Values from experiment

formula, source, density [g/cm³]
"V3Si (Pm-3n, A15, calculated from X-ray cell)", measured, 5.76